Reported measurements

- GaP (F-43m, zincblende, donor, P site, for Se): defect level below the conduction band (measured) 103 meV
- ZnO (donor, Zn site, for Al): defect level below the conduction band (measured) 52 meV
- SiC (P63mc, 6H, donor, ground state, h site, for N): defect level below the conduction band (measured) 81 meV
- AlN (donor, Si on cation (Al) site, for Si): defect level below the conduction band (measured) 250 meV